Laboratory data

Mg2Al4Si5O18 (ceramic, cordierite, commercial ceramic, density 2.40 g/cm3, zero porosity, 293 K) | experimental | thermal conductivity 2 W/(m K)
H2O (ice, 143 K) | experimental | thermal conductivity 4 W/(m K)
Ga (orthorhombic, along a, 293 K) | experimental | thermal conductivity 41 W/(m K)
Dy (polycrystal, 1000 K) | experimental | thermal conductivity 15 W/(m K)
Cu2SnS3 (300 K) | experimental | thermal conductivity 3 W/(m K)
PbTe (cubic) | experimental | thermal conductivity 2 W/(m K)
TiN (cubic, 1273 K) | experimental | thermal conductivity 28 W/(m K)
Mo | experimental | thermal conductivity 130 W/(m K)
Zr (293 to 323 K) | experimental | thermal conductivity 21 W/(m K)
NH4H2PO4 (along c, 298 K) | experimental | thermal conductivity 0.71 W/(m K)
Ag (77 K) | experimental | thermal conductivity 530 W/(m K)
Ag (purest, 273 K) | experimental | thermal conductivity 418 W/(m K)
BN (film, hexagonal, 11 layers thick, in the basal plane, 298 K) | experimental | thermal conductivity 360 W/(m K)
SiO2 (quartz, in the basal plane, 303 K) | experimental | thermal conductivity 6.6 W/(m K)
Pd (600 K) | experimental | thermal conductivity 80 W/(m K)
Al2O3 (R-3c, ceramic, α (corundum), 99.9% alumina grade, typical value, 293 K) | experimental | thermal conductivity 40 W/(m K)